Reported measurements

Experiment gives Si0.93Ge0.07 (for P, 1098 to 1173 K) a diffusion prefactor D0 of 0.18 cm²/s.
Experiment gives Ni0.802Co0.198 (60Co tracer, for Co, 853 to 1253 K) a diffusion prefactor D0 of 0.22 cm²/s.
Experiments find that Th (chemical diffusion, for H, 573 to 1173 K) has a diffusion prefactor D0 of 0.00292 cm²/s.
Experiment gives Cu (fcc, for Fe) a diffusion prefactor D0 of 1.4 cm²/s.